Values from experiment

Ti0.8Nb0.2 (annealed and quenched, read from smoothed curve) by measurement -> Vickers hardness 150 kgf/mm²
SiB6 by measurement -> Vickers hardness 2300 kgf/mm²
TaC (50 g load) by measurement -> Vickers hardness 1800 kgf/mm²
V (iodide vanadium, 0.012 wt% O, 0.008 wt% N) by measurement -> Vickers hardness 84 kgf/mm²
Rh (99.6% purity, vacuum annealed 1.5 h at 1600 C, 1273 K) by measurement -> Vickers hardness 52 kgf/mm²
Mg (polycrystal, selective laser melted, 96.13% dense) by measurement -> Vickers hardness 52.4 kgf/mm²
WSi2 (HV 0.10 (100 gf load)) by measurement -> Vickers hardness 1200 kgf/mm²
MoSi2 (polycrystal, spray-formed, as sprayed) by measurement -> Vickers hardness 1201 kgf/mm²
FeB (microhardness of phase grains in Fe-B alloy) by measurement -> Vickers hardness 1950 kgf/mm²
ZnMn3O7(H2O)3 (chalcophanite, parallel to cleavage) by measurement -> Vickers hardness 124 kgf/mm²
CrN (Fm-3m, rock salt) by measurement -> Vickers hardness 1090 kgf/mm²
Pt0.6857Pd0.3143 by measurement -> Vickers hardness 110 kgf/mm²
Dy (P63/mmc, hcp) by measurement -> Vickers hardness 42 kgf/mm²
Pt (99.99% pure, vacuum annealed 3 h at 1300 C, 873 K) by measurement -> Vickers hardness 47 kgf/mm²
Fe0.717Al0.283 (16 wt% Al, approximate) by measurement -> Vickers hardness 250 kgf/mm²
WC (microhardness, load-dependent, approximate guide value) by measurement -> Vickers hardness 2400 kgf/mm²